Experimental results

formula	thermal conductivity (experimental) [W/(m K)]
SiO2 (quartz, along c, 298 K)	13